Values from experiment

LiTaO3 (R3c, at 1600 nm, in the basal plane, 298 K) by measurement -> refractive index 2.1
KAlOCO3(H2O) (at 589 nm, middle principal value) by measurement -> refractive index 1.5
NiSO4(H2O)6 (at 589 nm, along c) by measurement -> refractive index 1.5
(Pb3MgNb2O9)0.20667(PbTiO3)0.38 (at 546.1 nm, in the basal plane, 298 K) by measurement -> refractive index 2.7